W₃Re has no bandgap: it is a metal. Re₂₄Ti₅ is metallic, so its bandgap is 0 eV. What is the bandgap of Re₃B? It has none, as it is a metal. With a bandgap of about 6.1 eV, RbI is an insulator.